Experimental results

According to lab measurements, C (film, diamond, high-conductivity heat-sink grade film) has a thermal conductivity of 18 W/(cm K).
In the laboratory, Tm (along c, 298 K) shows a thermal conductivity of 0.24 W/(cm K).
According to lab measurements, C (graphite, pyrolytic, typical value, along c, 2000 K) has a thermal conductivity of 0.012 W/(cm K).
In the laboratory, SiC (semi-insulating) shows a thermal conductivity of 3.3 W/(cm K).